Laboratory data

Ca(H2PO4)2 (triclinic) | experimental | unit cell a = 7.56 Å, b = 8.25 Å, c = 5.55 Å